Laboratory data

Hg2SO4 (298 K) by measurement -> heat capacity 132 J/(mol K)
MgCl2 (273 K) by measurement -> heat capacity 77 J/(mol K)
Y (298 K) by measurement -> heat capacity 27 J/(mol K)
V (mean over the range, 273 to 373 K) by measurement -> heat capacity 26 J/(mol K)
I2 (orthorhombic, 298 K) by measurement -> heat capacity 54 J/(mol K)
BeO (ceramic, 99.5% BeO, 300 K) by measurement -> heat capacity 26 J/(mol K)
Mn2SiO4 (olivine, 298 K) by measurement -> heat capacity 134 J/(mol K)
CrCl3 (298 K) by measurement -> heat capacity 92 J/(mol K)
As2O5 (298.15 K) by measurement -> heat capacity 117 J/(mol K)
S7NH (298 K) by measurement -> heat capacity 196 J/(mol K)
Li2SO4(H2O) by measurement -> heat capacity 151 J/(mol K)
Ta (300 K) by measurement -> heat capacity 26 J/(mol K)